Experiments find that Al2O3 (R-3c, α, corundum (ruby), ruby, about 0.05% Cr2O3) has a unit cell of a = 4.759 Å, c = 12.989 Å. Experiments find that Pu2C3 (I-43d, Pu2C3 type) has a unit cell of a = 8.129 Å. Experiments find that Gd12I17C6 has a unit cell of a = 19.297 Å, b = 12.201 Å, c = 18.635 Å. Experiment gives RhBe (Pm-3m, CsCl type) a unit cell of a = 2.739 Å. Experiment gives Er2Ge2O7 (P41212, L2 type, tetragonal) a unit cell of a = 6.778 Å, c = 12.34 Å. Experiment gives LiVTiO4 (spinel) a unit cell of a = 8.35 Å. Experiment gives LiGaAs2O7 (monoclinic) a unit cell of a = 6.638 Å, b = 8.181 Å, c = 4.696 Å. Experiment gives NaAlSi5O12(H2O)3 (mordenite) a unit cell of a = 18.13 Å, b = 20.49 Å, c = 7.52 Å. Experiments find that AuTe2Cl (orthorhombic) has a unit cell of a = 8.777 Å, b = 4.021 Å, c = 11.873 Å. Experiments find that La2O3 (Ia-3, powder, cubic, minority phase in V-Fe-Ti-Cr-La alloy, 5 at% La, 298 K) has a unit cell of a = 11.309 Å. Experiments find that BaHgGeSe4 (orthorhombic) has a unit cell of a = 11.255 Å, b = 11.033 Å, c = 6.685 Å. Experiments find that Ni2MnSn (Fm-3m, L2_1 Heusler) has a unit cell of a = 6.05 Å. Experiments find that Sr10(CrO4)6Cl2 (P63/m, apatite) has a unit cell of a = 10.149 Å, c = 7.333 Å. Experiment gives LaTiO3 (orthorhombic perovskite, 298 K) a unit cell of b = 5.573 Å. Experiment gives Zr5Sn3 (P63/mcm, Mn5Si3 type) a unit cell of a = 8.461 Å. Experiments find that U3Si (I4/mcm, tetragonal) has a unit cell of a = 6.033 Å, c = 8.691 Å. Experiment gives K2Fe(SO4)2(H2O)4 (mereiterite) a unit cell of a = 11.844 Å, b = 9.556 Å, c = 9.947 Å. Experiment gives CaLaBaCu3O7 (polycrystal, tetragonal, 298 K) a unit cell of a = 3.869 Å, c = 11.645 Å. Experiment gives MnTiO3 (R-3, ilmenite, 298 K) a unit cell of a = 5.138 Å. Experiment gives Sr2PCl (cubic) a unit cell of a = 6.18 Å. Experiments find that Ba(Lu0.5Ta0.5)O3 (Fm-3m, (NH4)3FeF6 type ordered perovskite) has a unit cell of a = 8.372 Å. Experiment gives Pb0.985K0.015Te0.70Se0.25S0.05 a unit cell of a = 6.353 Å. Experiment gives TiCo2O4 (Fd-3m, inverse spinel) a unit cell of a = 8.465 Å. Experiment gives Pa (body-centred tetragonal) a unit cell of a = 3.926 Å. Experiment gives Mo2VS4 (powder, Cr3S4 type) a unit cell of a = 5.949 Å, b = 3.236 Å, c = 11.67 Å. Experiment gives Pd2OCl2 (I41/amd) a unit cell of a = 6.313 Å, c = 9.872 Å. Experiments find that MgO (cubic) has a unit cell of a = 4.211 Å. Experiments find that Sr4Pb6(PO4)6F2 (P63/m, apatite) has a unit cell of a = 9.863 Å, c = 7.341 Å. Experiments find that K (Im-3m, bcc, 100 K) has a unit cell of a = 5.25 Å. Experiments find that K3UF6 (Fm-3m, cubic) has a unit cell of a = 9.2 Å. Experiment gives FeMo (σ, tP30) a unit cell of a = 9.19 Å. Experiment gives Tb3Ni7B2 (P63/mmc, 298 K) a unit cell of c = 14.31 Å.